| Compound | Band gap (eV) |
|---|---|
| YMnO3 | 1.28 |
| YPO4 | 8.1 |